Experimental results

SiC (4H, indirect) by measurement -> band gap 3.23 eV
BaTiO3 by measurement -> band gap 3.28 eV
TiO2 by measurement -> band gap 3.3 eV
GaP0.5As0.5 by measurement -> band gap 2.05 eV
AlN (300 K) by measurement -> band gap 6.14 eV
CuInSe2 (film, Cu/In = 0.94, selenized sputtered precursor) by measurement -> band gap 1.01 eV
GaN (P63mc, wurtzite, 300 K) by measurement -> band gap 3.39 eV
CdInSe2 (tetragonal) by measurement -> band gap 1.4 eV
InSb (77 K) by measurement -> band gap 0.23 eV
La2NiO4 (K2NiF4 type, stoichiometric, insulating) by measurement -> band gap 4.0 eV
CdTe (direct, 0 K) by measurement -> band gap 1.6 eV
CaCu3Ti4O12 (complex perovskite, indirect) by measurement -> band gap 1.27 eV
NaTaO3 (powder, perovskite, solid-state synthesis at 850 C) by measurement -> band gap 4.0 eV
Ga0.52In0.48P (film, strongly CuPt-ordered, MOVPE-grown, lattice-matched to GaAs, 300 K) by measurement -> band gap 1.82 eV
B (300 K) by measurement -> band gap 1.39 eV
Sn3O4 (approximate value) by measurement -> band gap 2.9 eV